Values from experiment

Ca2Os3B5 | measured | unit cell a = 13.265 Å, b = 4.013 Å, c = 7.971 Å
B2Se3 (monoclinic) | measured | unit cell a = 4.06 Å, c = 10.43 Å